Np (γ, 879 K) by measurement -> resistivity 110 μΩ cm
HfB2 (hexagonal) by measurement -> resistivity 12 μΩ cm
KC8 (conductivity, in the basal plane, 298 K) by measurement -> resistivity 10 μΩ cm
Fe0.651Ni0.349 (36 wt% Ni, approximate composition) by measurement -> resistivity 75 μΩ cm
Lu (P63/mmc, hcp, 298 K) by measurement -> resistivity 58 μΩ cm
Cu0.9940Pd0.0060 (350 K) by measurement -> resistivity 2.6 μΩ cm
NbSi2 (bulk material, depends strongly on preparation) by measurement -> resistivity 24 μΩ cm
ZrN (cubic (A1)) by measurement -> resistivity 14 μΩ cm
MoB (β) by measurement -> resistivity 24 μΩ cm
CoSi2 (film, 298 K) by measurement -> resistivity 15 μΩ cm
VSi2 (hexagonal) by measurement -> resistivity 67 μΩ cm
HfB2 (probably sintered sample, 298 K) by measurement -> resistivity 12 μΩ cm
W2C (P63/mmc, Fe2N type) by measurement -> resistivity 81 μΩ cm
Ru (residual resistivity subtracted, 500 K) by measurement -> resistivity 13 μΩ cm
Mo3C2 (298 K) by measurement -> resistivity 49 μΩ cm
MoSi2 (heating element material) by measurement -> resistivity 37 μΩ cm